Laboratory data

composition	unit cell (lab-measured)
Tl2Ba2CuO6 (orthorhombic Tl-2201, prepared in flowing oxygen at 650 C)	a = 5.432 Å, b = 5.493 Å, c = 23.12 Å
Al70Pd20Mn10 (2/1 cubic approximant)	a = 20.3 Å
La0.9Pb0.1Fe0.5Ti0.5O3 (powder, orthorhombic perovskite)	a = 5.566 Å, b = 7.872 Å, c = 5.533 Å
Se (α-monoclinic)	a = 9.054 Å, b = 9.083 Å, c = 11.6 Å
Ca3Al6Si12O36(H2O)18 (R-3m, levyne)	a = 13.3 Å
Sr0.69La0.31F2.31 (Fm-3m, fluorite-type)	a = 5.849 Å
CdIn2S4 (F-43m, spinel, 300 K)	a = 10.797 Å
VC0.664O0.197 (formula from chemical analysis)	a = 4.137 Å
MnO (Fm-3m, powder, NaCl type, chemical unit cell, not the doubled magnetic cell)	a = 4.43 Å
SrHfO3 (E2_1 (perovskite type))	a = 4.08 Å
Cr(H2O)6Cl3 (S2_2)	a = 11.92 Å, c = 11.91 Å
Cs2NaScCl6 (Fm-3m, elpasolite (cubic K2NaAlF6 type))	a = 10.488 Å